Ba0.5Sr0.5Co0.8Fe0.2O3 (ceramic, perovskite, oxygen-deficient (O3-δ), average including expansion from oxygen loss, 303 to 1173 K) | measured | linear thermal expansion coefficient 18.8 10⁻⁶/K
MgF2 (along c, 600 K) | measured | linear thermal expansion coefficient 16.86 10⁻⁶/K
Nb (commercial high purity, 298 K) | measured | linear thermal expansion coefficient 7.1 10⁻⁶/K
CaO (600 K) | measured | linear thermal expansion coefficient 12.78 10⁻⁶/K
AlSb (F-43m, sphalerite) | measured | linear thermal expansion coefficient 4.9 10⁻⁶/K
Al2O3 (ceramic, 99.5% alumina, sintered, not fully dense, 298 to 1273 K) | measured | linear thermal expansion coefficient 8.1 10⁻⁶/K
Pd (polycrystal, 289 to 773 K) | measured | linear thermal expansion coefficient 12.8 10⁻⁶/K
La0.8Sr0.2Cr0.92Co0.08O3 (oxygen-deficient (3-delta), approximate value) | measured | linear thermal expansion coefficient 14.8 10⁻⁶/K
Mg2SiO4 (forsterite, along b, 150 K) | measured | linear thermal expansion coefficient 6.2 10⁻⁶/K
Mo (500 K) | measured | linear thermal expansion coefficient 5.5 10⁻⁶/K
BeAl2O4 (chrysoberyl, along a, 298 K) | measured | linear thermal expansion coefficient 5.9 10⁻⁶/K
Mn3Cu0.53Ge0.47N (antiperovskite, negative expansion range near room temperature) | measured | linear thermal expansion coefficient -16 10⁻⁶/K